Reported measurements

When Fe2CrAl (Fm-3m, L2_1) is measured, the saturation moment per atom is 0.417 μB.
Researchers measured Fe2.875Cr0.125Al0.5Si0.5 (powder, total moment from refined site moments, 10 K) and found that its saturation moment per atom is 1.27 μB.
Researchers measured BaFe12O19 (P63/mmc, M-type hexagonal ferrite (magnetoplumbite), 0 K) and found that its saturation moment per atom is 0.625 μB.
Researchers measured GdFe3 (crystalline compound, 4.2 K) and found that its saturation moment per atom is 0.4 μB.
When Mn2Sb is measured, the saturation moment per atom is 0.624 μB.
When NiFe2O4 (inverse spinel, extrapolated to 0 K, 0 K) is measured, the saturation moment per atom is 0.329 μB.
When DyFe10Mo2 (I4/mmm, ThMn12 type, 4.2 K) is measured, the saturation moment per atom is 0.338 μB.
When SmFe4As12 (polycrystal, filled skutterudite, at 7 T, 2 K) is measured, the saturation moment per atom is 0.0365 μB.
Researchers measured Ni (Fm-3m, fcc, ground state, T = 0) and found that its saturation moment per atom is 0.616 μB.
Researchers measured Y2Co17 (4.2 K) and found that its saturation moment per atom is 1.47 μB.
When Co21Sn2B6 (Fm-3m, tau (Cr23C6 type), per Co atom, extrapolated to 0 K and infinite field) is measured, the saturation moment per atom is 0.514 μB.
When GdCo12B6 is measured, the saturation moment per atom is 0.0884 μB.
Researchers measured YCo5 (crystalline compound, 4.2 K) and found that its saturation moment per atom is 1.17 μB.
Researchers measured Co (hexagonal, low temperature) and found that its saturation moment per atom is 1.71 μB.
Researchers measured Co0.2Ni0.5Fe2.3O4 (Fd-3m, spinel, 10 K) and found that its saturation moment per atom is 0.4343 μB.
When Fe2MnSi (Fm-3m, L2_1) is measured, the saturation moment per atom is 0.583 μB.
Researchers measured Ni2MnGa and found that its saturation moment per atom is 1.12 μB.
When UGe2 (ZrSi2 type) is measured, the saturation moment per atom is 0.477 μB.
Researchers measured Ni0.9732W0.0268 (extrapolated to 0 K, 0 K) and found that its saturation moment per atom is 0.45 μB.
Researchers measured Fe4N (Pm-3m) and found that its saturation moment per atom is 1.77 μB.
Researchers measured Co2FeSi (film, Heusler, epitaxial film, low temperature) and found that its saturation moment per atom is 1.5 μB.
When Fe (extrapolated to 0 K, 0 K) is measured, the saturation moment per atom is 2.216 μB.
Researchers measured Fe0.252Pd0.748 (extrapolated to 0 K) and found that its saturation moment per atom is 0.97 μB.
Researchers measured PuP (Fm-3m, NaCl type) and found that its saturation moment per atom is 0.21 μB.